Reported measurements

CaO (1473 K) by measurement -> thermal conductivity 7.1 W/(m K)
Zr0.9Y0.2O2.1 (cubic, ZrO2-10 mol% Y2O3) by measurement -> thermal conductivity 2.6 W/(m K)
CdSe (P63mc, hexagonal, undoped, along c) by measurement -> thermal conductivity 6.9 W/(m K)
ZrSiO4 (zircon, 293 K) by measurement -> thermal conductivity 5.7 W/(m K)
GaN (undoped HVPE plate) by measurement -> thermal conductivity 227 W/(m K)
GaN (along a) by measurement -> thermal conductivity 200 W/(m K)
C (monolayer, graphene, single layer, CVD grown, in the basal plane) by measurement -> thermal conductivity 2500 W/(m K)
MgAl2O4 (Fd-3m, spinel, artificial crystal, 308 K) by measurement -> thermal conductivity 14 W/(m K)
Fe0.661Ni0.339 (nominal binary alloy, composition converted from weight %, 293 K) by measurement -> thermal conductivity 11 W/(m K)
ZrB2 (ceramic, hexagonal, indicative value, 298 K) by measurement -> thermal conductivity 130 W/(m K)
ZrN0.92 (100 K) by measurement -> thermal conductivity 26 W/(m K)
Mg by measurement -> thermal conductivity 169 W/(m K)
Mg (373 K) by measurement -> thermal conductivity 154 W/(m K)
SiO2 (quartz, along c) by measurement -> thermal conductivity 14 W/(m K)
SiC (polycrystal, 300 K) by measurement -> thermal conductivity 107 W/(m K)
Fe (bcc, 293 K) by measurement -> thermal conductivity 81 W/(m K)